Pb (573 K) | lab-measured | resistivity 50 μΩ cm
Zn (273 K) | lab-measured | resistivity 5.45 μΩ cm
Mo (200 K) | lab-measured | resistivity 3.13 μΩ cm
Pt0.899Ir0.101 (293 K) | lab-measured | resistivity 24.5 μΩ cm
Ta (Im-3m, bcc, 300 K) | lab-measured | resistivity 13.1 μΩ cm
Pt0.7472Ir0.2528 (polycrystal, annealed) | lab-measured | resistivity 33 μΩ cm
Au0.5577Pd0.4423 (300 K) | lab-measured | resistivity 18.54 μΩ cm
Au0.94Sn0.06 (polycrystal, disordered solid solution) | lab-measured | resistivity 18.44 μΩ cm
Ag (conductivity, zero frequency, 298 K) | lab-measured | resistivity 1.62 μΩ cm
Cu0.893Ni0.107 (90 wt% Cu, 400 K) | lab-measured | resistivity 14.81 μΩ cm
Be (99.99 wt% pure, along c, 293 K) | lab-measured | resistivity 4.31 μΩ cm
Cu3Si (film, 293 K) | lab-measured | resistivity 53 μΩ cm